Laboratory data

Mg2Si by measurement -> spin-orbit splitting of the valence band 0.03 eV
Xe (Fm-3m, fcc) by measurement -> spin-orbit splitting of the valence band 1.3 eV
Si (cubic) by measurement -> spin-orbit splitting of the valence band 0.045 eV
SiC (F-43m, 3C, 300 K) by measurement -> spin-orbit splitting of the valence band 0.01 eV
RbF by measurement -> spin-orbit splitting of the valence band 0.1 eV
CdS by measurement -> spin-orbit splitting of the valence band 0.065 eV
GaAs (300 K) by measurement -> spin-orbit splitting of the valence band 0.341 eV
Ga0.45In0.55Sb (polycrystal, 300 K) by measurement -> spin-orbit splitting of the valence band 0.72 eV
InSb (4 K) by measurement -> spin-orbit splitting of the valence band 0.813 eV
CdS (cubic) by measurement -> spin-orbit splitting of the valence band 0.064 eV
GaAs (near zone centre) by measurement -> spin-orbit splitting of the valence band 0.34 eV
Si (Fd-3m, diamond) by measurement -> spin-orbit splitting of the valence band 0.0441 eV
GaP0.28As0.72 (film, single-crystal epitaxial film, 300 K) by measurement -> spin-orbit splitting of the valence band 0.275 eV
ZnO by measurement -> spin-orbit splitting of the valence band 0.014 eV
CdSnAs2 (I-42d, chalcopyrite, 300 K) by measurement -> spin-orbit splitting of the valence band 0.48 eV
Si by measurement -> spin-orbit splitting of the valence band 0.046 eV